CaI2 (298 K) was studied experimentally, and its cohesive energy equals 228 kcal/mol. Zn (enthalpy of atomization at 298 K, 298 K) was studied experimentally, and its cohesive energy equals 31 kcal/mol. Co (enthalpy of formation of the gaseous atom at 25 C, 298 K) was studied experimentally, and its cohesive energy equals 102 kcal/mol. Sb (heat of atomization at 25 C, 298 K) was studied experimentally, and its cohesive energy equals 63 kcal/mol. As measured, Ba (enthalpy of atomization at 298.15 K, 298 K) is found to have a cohesive energy of 42 kcal/mol. As measured, Li2S (Fm-3m, antifluorite) is found to have a cohesive energy of 251 kcal/mol. As measured, Sm (α (rhombohedral), enthalpy of atomization, 298 K) is found to have a cohesive energy of 49 kcal/mol. As measured, HgSe is found to have a cohesive energy of 80 kcal/mol. Sn (atomisation enthalpy at 298 K, 298 K) was studied experimentally, and its cohesive energy equals 72 kcal/mol. Sr (enthalpy of sublimation) was studied experimentally, and its cohesive energy equals 39 kcal/mol. Zn (latent heat of vaporization) was studied experimentally, and its cohesive energy equals 31 kcal/mol. As measured, Fe (δ, heat of sublimation at melting point) is found to have a cohesive energy of 94 kcal/mol. CuI was studied experimentally, and its cohesive energy equals 125 kcal/mol. As measured, Ta (298 K) is found to have a cohesive energy of 187 kcal/mol. As measured, P is found to have a cohesive energy of 79 kcal/mol. As measured, Cs2O (experimental atomization energy per formula unit) is found to have a cohesive energy of 180 kcal/mol.